Laboratory data

[lab-measured] AmBr3 (orthorhombic, 298 K): density = 6.8 g/cm³
[lab-measured] MoB2 (hexagonal, theoretical density from lattice): density = 8 g/cm³
[lab-measured] Ni2P (hexagonal, theoretical density): density = 7.3 g/cm³
[lab-measured] FeWO4 (ferberite, 298 K): density = 7.5 g/cm³
[lab-measured] IBr (298 K): density = 4.3 g/cm³
[lab-measured] AgBr (293 K): density = 6.5 g/cm³
[lab-measured] Th(PO3)4 (rhombic, 289.6 K): density = 4.1 g/cm³
[lab-measured] Cu (oxygen-free copper, 99% Cu): density = 8.9 g/cm³